[experimental] Ge (double donor, first level, 0/+, for Te): defect level below the conduction band = 0.1 eV
[experimental] Si (double donor, D+ to D2+, for Te): defect level below the conduction band = 0.37 eV
[experimental] SiC (6H, donor, deeper level, cubic site, for N): defect level below the conduction band = 0.15 eV
[experimental] GaP (second acceptor, substitutional, for Co): defect level below the conduction band = 0.33 eV
[experimental] Si (acceptor (-/0), interstitial Ti, assignment aided by calculation, for TiH complex): defect level below the conduction band = 0.08 eV
[experimental] Y2SiO5 (3+ ground state, optical photoionization threshold, approximate, for Pr): defect level below the conduction band = 5.3 eV
[experimental] C60 (film, acceptor-like recombination centre, for O): defect level below the conduction band = 0.3 eV
[experimental] Si (gamma-irradiated n-type, for divacancy): defect level below the conduction band = 0.23 eV
[experimental] Si (acceptor, -/0 transition, carbon-implanted n-type, for vacancy-oxygen pair (A-center)): defect level below the conduction band = 0.17 eV
[experimental] Si (substitutional, double acceptor, -/2- transition, thermal activation energy, for Cu): defect level below the conduction band = 0.167 eV
[experimental] Si (acceptor, irradiated bulk Si, for divacancy): defect level below the conduction band = 0.42 eV
[experimental] FeSi2 (ceramic, low-temperature semiconducting phase, donor, Fe0.95Co0.05Si2, heavily doped, for Co): defect level below the conduction band = 0.0245 eV
[experimental] Si (donor level of interstitial boron, negative-U, for B interstitial): defect level below the conduction band = 0.12 eV
[experimental] InP (donor, Ti4+/Ti3+, for Ti): defect level below the conduction band = 0.62 eV
[experimental] SiO2 (amorphous, film, donor (hole trap), +1/0, for O vacancy): defect level below the conduction band = 7 eV
[experimental] Si (DLTS peak E260, for titanium-hydrogen complex): defect level below the conduction band = 0.57 eV
[experimental] Si (neutral S centre, for S): defect level below the conduction band = 0.11 eV
[experimental] GaAs (EL2 electron trap, n-type, after rapid thermal processing, for As antisite (EL2)): defect level below the conduction band = 0.81 eV
[experimental] GaN (P63mc, wurtzite, N site, for C): defect level below the conduction band = 3.28 eV
[experimental] Ge (acceptor, third Au level, for Au): defect level below the conduction band = 0.19 eV
[experimental] ZnSe (second donor level (+/++), approximate, tetrahedral site surrounded by Se, for Zn interstitial): defect level below the conduction band = 0.9 eV
[experimental] Si (acceptor, formed after room-temperature storage, possibly iron-vacancy complex, for Fe): defect level below the conduction band = 0.55 eV
[experimental] Si (for Au): defect level below the conduction band = 0.54 eV
[experimental] Ge (second acceptor level (2-/-) of E centre, free energy of ionisation, for As-vacancy pair, 220 K): defect level below the conduction band = 0.19 eV